Li2MgTi0.6(Mg0.3333Ta0.6667)0.4O4 (ceramic, at microwave frequency) was studied experimentally, and its static permittivity equals 15.73.
As measured, LaGaO3 is found to have a static permittivity of 26.
As measured, SnS (orthorhombic, distorted NaCl) is found to have a static permittivity of 32.
SrLa4Ti4O15 (ceramic, microwave frequency, 98.9% dense) was studied experimentally, and its static permittivity equals 43.7.